Values from experiment

CaI2 (298 K) | measured | standard entropy 34.72 cal/(mol K)
U (Cmcm, α, 298 K) | measured | standard entropy 11.99 cal/(mol K)
Fe3O4 (magnetite, 298 K) | measured | standard entropy 36.2 cal/(mol K)
PbSiO3 (298 K) | measured | standard entropy 26.2 cal/(mol K)
InCl (298 K) | measured | standard entropy 22.7 cal/(mol K)